According to lab measurements, (NH4)2PdCl4 (least principal value) has a refractive index of 1.544.
In the laboratory, HgCl2 (at 589 nm, orthorhombic) shows a refractive index of 1.859.
In the laboratory, ThSiO4 (at 589 nm, thorite, in the basal plane) shows a refractive index of 1.8.
According to lab measurements, Fe5(OH)2(SO4)6(H2O)20 (at 589 nm, middle principal value) has a refractive index of 1.546.
According to lab measurements, Na2SiO3 (at 589 nm, middle principal value, 298 K) has a refractive index of 1.52.
According to lab measurements, Mo (at 563.5 nm) has a refractive index of 3.76.
In the laboratory, GaSb (F-43m, at 1700 nm, zinc blende, close to the bandgap wavelength) shows a refractive index of 4.
In the laboratory, MgO (at 4000 nm, Irtran-5 optical material, 298 K) shows a refractive index of 1.67.
According to lab measurements, ZnO (in the basal plane, 298 K) has a refractive index of 2.008.
In the laboratory, SrNa2Al4Si4O16 (at 589 nm, stronalsite, greatest principal value) shows a refractive index of 1.574.
According to lab measurements, InSb (at 10000 nm) has a refractive index of 3.96.
In the laboratory, Si3N4 (amorphous, film) shows a refractive index of 1.97.